Experimental results

formula, source, linear thermal expansion coefficient [10⁻⁶/K]
Ti (293 to 373 K), experimental, 8
"SiC (ceramic, mean up to the stated temperature)", experimental, 4.6
La0.8Sr0.2MnO3 (960 K), experimental, 11.1
"KAl11O17 (β-alumina, along a, 298 to 843 K)", experimental, 7
"Si3N4 (P63, β, along a, 273 to 1273 K)", experimental, 3.23
Hf2InC (along a), experimental, 7.2
NaClO3 (493 K), experimental, 59.4
"Zr (P63/mmc, polycrystal, hcp, 600 K)", experimental, 7.1
"SiC (F-43m, zincblende (β, 3C), 1173 K)", experimental, 5
"La0.84Sr0.16MnO3 (ceramic, 1173 K)", experimental, 12.638
Mo (standard conditions), experimental, 5.2
"Al0.2Ga0.8PO4 (F-43m, high cristobalite, cubic, above transition at 506 C)", experimental, 6.4
"Zn (commercial purity, 298 K)", experimental, 32.5
Pr, experimental, 6.79
"Cu (polycrystal, oxygen-free copper, half-hard temper)", experimental, 17.7
Mg2Ge (300 K), experimental, 15
"Pu (α, mean of three perpendicular directions, 294 to 377 K)", experimental, 56
"Mg2Al4Si5O18 (ceramic, cordierite)", experimental, 3
"LiB3O5 (maximum principal value, strongly anisotropic)", experimental, 101
"BN (ceramic, perpendicular to hot-pressing direction, 273 to 1273 K)", experimental, 2.7
"InN (P63mc, wurtzite, in the basal plane, 360 K)", experimental, 4.2
Au (600 K), experimental, 15.4
Ti (273 to 573 K), experimental, 8.2
"Pt (linear coefficient at 0 C, 273 K)", experimental, 8.6
"Cr3Si (Pm-3n, A15, 298 to 773 K)", experimental, 9.9
"Ca (polycrystal, 223 K)", experimental, 20.9
"Zn (P63/mmc, hcp, along a, 293 K)", experimental, 14.1
Al (20 K), experimental, 0.229
MgO (50 to 873 K), experimental, 11
"CaO (Fm-3m, rock salt)", experimental, 13.8
"Zn (hexagonal, in the basal plane, 300 K)", experimental, 13
"Cu3Au (Cu3Au I, ordered, 100 K)", experimental, 10.7